Values from experiment

## La (hexagonal close-packed)
Lab-measured results
density: 6.16 g/cm³

## Te (given as specific gravity)
Lab-measured results
density: 6.25 g/cm³

## K1.67Na0.33B4O5(OH)4(H2O)3 (hexagonal)
Lab-measured results
density: 1.821 g/cm³

## SiO2 (tridymite, 298 K)
Lab-measured results
density: 2.265 g/cm³

## FeAl2SiO5(OH)2 (P-1, chloritoid)
Lab-measured results
density: 3.616 g/cm³

## CdAl2S4 (Fd-3m, spinel, high-pressure phase, made at 4.5 GPa and 400 C)
Lab-measured results
density: 3.65 g/cm³

## BaCuSi4O10 (P4/ncc, effenbergerite, measured specific gravity, natural mineral)
Lab-measured results
density: 3.57 g/cm³

## MgI2(H2O)8 (calculated X-ray density)
Lab-measured results
density: 2.098 g/cm³

## PbSe (clausthalite, cubic)
Lab-measured results
density: 8.1 g/cm³

## Ag8GeS6 (argyrodite, theoretical density from lattice parameters)
Lab-measured results
density: 6.3 g/cm³

## SrTiO3
Lab-measured results
density: 5.1 g/cm³

## NH4VO3 (Pbcm)
Lab-measured results
density: 2.326 g/cm³

## NdMg1.5(NO3)6(H2O)12 (298 K)
Lab-measured results
density: 2.02 g/cm³

## FeO(OH) (goethite, specific gravity of mineral)
Lab-measured results
density: 4.3 g/cm³

## BeO (α)
Lab-measured results
density: 3.01 g/cm³

## As (gray metallic form)
Lab-measured results
density: 5.73 g/cm³